Researchers measured SrBr2(H2O)6 (at 589 nm, least principal value) and found that its refractive index is 1.5.